composition	Curie temperature (lab-measured) [K]
Pr0.67Ba0.33MnO3	205
Tb (P63/mmc, helical antiferromagnet above this temperature)	216
Fe0.009Pt0.991	5.4
Co2FeSi	1100
Dy (α, hexagonal)	87
Fe4N	765
Y3Fe4AlO12	430
La0.70Sr0.30MnO3 (rhombohedral)	369
Na2NiFeF7 (weberite)	88
La0.8Ag0.2MnO3	306
Fe0.512Ni0.488 (50 mass% Ni)	753
Y3Cr0.25Fe4.75O12	515
La0.7Ca0.3MnO3	256
ZrFe2 (Fd-3m, MgCu2 type)	588
SmMn2Ge2 (upper ferromagnetic phase; antiferromagnetic at intermediate temperatures)	348
Mn3Cr2Ge3O12 (Ia-3d, garnet)	3.7
Lu2Co17	1190
Li0.5CuFe4.5O8 (slowly cooled)	818
Er1.2Cd	14
Sr2CrWO6 (perovskite)	458
YFe8Co2Si2 (I4/mmm, ThMn12 type)	670
Rh0.6Ni1.4MnSn (Fm-3m, L2_1 Heusler)	321
Mn0.25TaS2 (P63/mmc, approximate value)	80
Co0.9724Rh0.0276 (Fm-3m, fcc)	1340